compound, source, nanoindentation hardness [GPa]
"Hg0.69Cd0.31Se (film, (211) face)", measured, 0.93
"C (amorphous, film, amorphous carbon (DLC), filtered cathodic arc, 100 nm film on Si, 0.2 mN load)", measured, 24
Si3N4 (deep indents at high load), measured, 22.9
"CuAl2 (polycrystal, θ, 500 mN load)", measured, 4.7